formula, source, effective paramagnetic moment [μB]
"GdNi1.05Al0.95 (P-62m, Fe2P type, for Gd)", experimental, 8.9
ErOs2Si2 (for Er), experimental, 9.58
"Fe (paramagnetic state above Curie point, for Fe)", experimental, 3.18
"Co (fcc, for Co)", experimental, 3.15
"UAlRu (P-62m, modified Curie-Weiss fit above 100 K, for U)", experimental, 2
"Bi1.6Fe0.095Ti2O7 (pyrochlore, oxygen-deficient, O7-delta; from susceptibility at T, for Fe, 77 K)", experimental, 5.49
"TbBi (Fm-3m, NaCl type, for Tb)", experimental, 9.64
"RhF4 (from room-temperature susceptibility, for Rh, 298 K)", experimental, 1.1
YNi2.9 (for Ni), experimental, 0.693
"ReBr3 (for Re, 293 K)", experimental, 0.17
"Ni(SO3NH2)2 (from Curie-Weiss fit, diamagnetic correction for anion, for Ni, 84 to 289.2 K)", experimental, 2.79
"TbFe4As12 (Im-3, polycrystal, filled skutterudite, Curie-Weiss fit above 150 K, for Tb)", experimental, 9.76
Tl4CrI6 (for Cr), experimental, 4.5
GdNi2 (for Gd), experimental, 7.82
"PuZn2 (Fd-3m, cubic Laves phase (MgCu2 type), modified Curie-Weiss fit, bare value before renormalisation, for Pu)", experimental, 0.71
"Co (paramagnetic region, for Co)", experimental, 3.1